Values from experiment

composition	static permittivity (lab-measured)
CsH2AsO4 (clamped, along a)	58
AlN (ceramic, at 1 MHz, >99.5% pure)	8.9
H2O (ice, low-frequency limit, from Curie-Weiss fit, in the basal plane, 233 K)	104.4
Ba0.85Ca0.15Zr0.1Ti0.9O3 (ceramic)	4821
LiF (at 100 kHz, 353 K)	9.11
BaMnF4 (strain-free, at 100 MHz, at melting point, along a, 1028 K)	51
BN (ceramic, hot-pressed, at 1 MHz, 753 K)	4.25
LiNbO3 (at 1-100 kHz)	62
Al2O3 (film, 50 nm film, atomic layer deposited at 100 C)	6.7
BeO (ceramic, 99.5% BeO ceramic)	6.8
LiTaO3 (constant stress, along c, 298 K)	45
Sn (α)	23.8
K2Sr9Nb20O60 (tetragonal tungsten bronze, single domain, at 1 kHz, along c, 294 K)	800
SiO2 (amorphous, fused silica, microwave substrate)	3.8
Pb0.92La0.08(Zr0.9Ti0.1)0.98O3 (ceramic)	303
TiO2 (P42/mnm, rutile, along c)	190
Sr2GaTaO6 (complex perovskite, at microwave frequency)	27
CdS (in the basal plane)	8.4
Pb0.75Ba0.25Nb2O6 (ceramic, 98.5% dense, 298 K)	622
MgO (Fm-3m, rocksalt, 300 K)	9.83
YAlO3 (298 K)	16
AlP (cubic)	9.9
Si3N4 (ceramic, at 1 MHz, 96% purity)	9.4
La(Zn0.5Ti0.5)O3 (ceramic, microwave frequency, sol-gel)	30